With a band gap of 3.18 eV, Lu2S3 is a wide-gap material.

Os2Lu has a band gap of 0 eV. It is a metal.